Some typical values of the bandgap are 0 eV for Ir2Y and 0 eV for Ir3Lu.